Reported measurements

compound, source, heat capacity [J/(mol K)]
(NH4)2SO4 (298.15 K), experimental, 187.4
"SiC (F-43m, polycrystal, 3C, 293 K)", experimental, 28.5
K2Cr2O7, experimental, 220
B, experimental, 11.087
Ag, experimental, 25
"Li (Im-3m, bcc)", experimental, 25
CsO2 (298 K), experimental, 79.1
"W (bcc, 293 K)", experimental, 25.6
AuI (298 K), experimental, 51.8
Ca (fcc), experimental, 24.8
"Al2SiO5 (kyanite, 298 K)", experimental, 120.01
Ba(ClO3)2(H2O), experimental, 212
B2S3 (298 K), experimental, 111.7
K, experimental, 30.6
Bi (ordinary temperatures), experimental, 26.4
YN (298 K), experimental, 39.3